Values from experiment

compound & method & activation energy of diffusion [kJ/mol] \\
\hline
Mo (for Co, 2123 to 2623 K) & experiment & 446.7 \\
MgO (polycrystal, Fe-doped, approximate, for Mg) & experiment & 490 \\
AgCl (for Ag, 403 to 673 K) & experiment & 95 \\
Pu (β, for Pu, 408 to 454 K) & experiment & 108 \\
CsI (for Cs, 570 to 770 K) & experiment & 158 \\
Au (for Cu) & experiment & 170 \\
Pb (for Au) & experiment & 40.8 \\
Ni (for H) & experiment & 40.5 \\